Reported measurements

Li2S (S 2p, reaction layer on Li6PS5Cl, for S) by measurement -> core-level binding energy 160 eV
YF3 (3d5/2, for Y) by measurement -> core-level binding energy 159 eV